composition, source, diffusion prefactor D0 [cm²/s]
"Ag (substitutional impurity, for Cu)", measured, 1.2
"NaCl (extrinsic range, impurity-controlled, for Na)", measured, 1.6e-06
"Fe0.999994Bi0.000006 (for Fe, 1023 to 1163 K)", measured, 80.8
"Ti (polycrystal, beta, for W, 1173 to 1523 K)", measured, 0.0036